Experimental results

[experimental] NiPS3 (zigzag in layer): magnetic order = antiferromagnetic
[experimental] Fe0.32Pt0.68 (ordered alloy, low temperature, k = [1/2,0,0]): magnetic order = antiferromagnetic
[experimental] ScFe4Al8 (I4/mmm, ThMn12 type, Fe sublattice, possible spin-glass state at lower temperature): magnetic order = antiferromagnetic
[experimental] UCu3.3Ga1.7 (P6/mmm, CaCu5 type): magnetic order = antiferromagnetic